[experimental] Ni (self-diffusion, for Ni): activation energy of diffusion = 2.7 eV
[experimental] Ca0.67Na0.33Al1.67Si2.33O8 (plagioclase, in air, for Ba, along perpendicular to [001]): activation energy of diffusion = 3.3477 eV
[experimental] Au (self-diffusion, for Au): activation energy of diffusion = 1.84 eV
[experimental] SiC (α, n-type, for B, 2073 to 2523 K): activation energy of diffusion = 5.6 eV